{"formula": "NaCl (halite)", "source": "lab-measured", "shear modulus [GPa]": 15}
{"formula": "SiO2 (amorphous)", "source": "lab-measured", "shear modulus [GPa]": 30.9}
{"formula": "Cu (approximate)", "source": "lab-measured", "shear modulus [GPa]": 45}
{"formula": "Sm0.91Y0.09S (Fm-3m, NaCl type, along [111])", "source": "lab-measured", "shear modulus [GPa]": 43.8}
{"formula": "UO2 (uraninite, 298 K)", "source": "lab-measured", "shear modulus [GPa]": 83}
{"formula": "Al23O27N5 (ceramic)", "source": "lab-measured", "shear modulus [GPa]": 123}
{"formula": "Na0.396K0.005Mg0.537Ca0.550Fe0.072Cr0.022Ti0.007Mn0.001Al0.433Si1.971O6 (C2/c, omphacite, Voigt-Reuss-Hill average, hydrous ~710 ppm water, 298 K)", "source": "lab-measured", "shear modulus [GPa]": 75}
{"formula": "Ta (polycrystal, technically pure, vacuum-arc melted, 293 K)", "source": "lab-measured", "shear modulus [GPa]": 70.5}
{"formula": "PbF2", "source": "lab-measured", "shear modulus [GPa]": 22.4}
{"formula": "FeSiO3 (Pbca, ferrosilite (orthorhombic pyroxene), isotropic average, 298 K)", "source": "lab-measured", "shear modulus [GPa]": 52}
{"formula": "Al2O3 (R-3c, corundum, along [0001], 298 K)", "source": "lab-measured", "shear modulus [GPa]": 144}
{"formula": "Mg (along 44.5 deg from c)", "source": "lab-measured", "shear modulus [GPa]": 18.044}